Experimental results

Researchers measured Pb2P2O7 (triclinic) and found that its unit cell is a = 6.975 Å, b = 12.764 Å, c = 6.963 Å. Researchers measured Sr3Ho(PO4)3 (I-43d, powder, eulytite) and found that its unit cell is a = 10.098 Å. Researchers measured Mn15Si26 and found that its unit cell is c = 65.311 Å. When MoC0.44 (P63/mmc, β-Mo2C, L'3 hcp) is measured, the unit cell is a = 2.994 Å, c = 4.722 Å.